{"formula": "ZnSeO3 (orthorhombic, calculated from X-ray cell)", "source": "experimental", "density [g/cm³]": 4.75}
{"formula": "LiNbO3 (trigonal 3m)", "source": "experimental", "density [g/cm³]": 4.64}
{"formula": "KAlSi3O8 (microcline, natural mineral)", "source": "experimental", "density [g/cm³]": 2.5393}
{"formula": "ZnCO3 (R-3c, smithsonite, specific gravity, pure)", "source": "experimental", "density [g/cm³]": 4.43}